- Ag (energy where real permittivity is zero): bulk plasmon energy (lab-measured) 3.8 eV
- Ag: bulk plasmon energy (lab-measured) 3.8 eV